Measured properties

PbMoO4 (I41/a, at 589 nm, wulfenite, scheelite type, along c) by measurement -> refractive index 2.283
Au (film, at 1000 nm, 298 K) by measurement -> refractive index 0.179
CdS by measurement -> refractive index 2.32
ZrO2 (film, at 632.8 nm, pulsed-laser deposited, typical of bulk) by measurement -> refractive index 2.15
Na2Si2O5 (at 589 nm, α, high-temperature orthorhombic, least principal value) by measurement -> refractive index 1.504
Ta2O5 (amorphous, film, at 500 nm, ion-beam sputtered, annealed at 100 C) by measurement -> refractive index 2.129
LiNbO3 (at 1550 nm, in the basal plane) by measurement -> refractive index 2.2111
Al2O3 (wavelength and polarisation not clearly stated) by measurement -> refractive index 1.768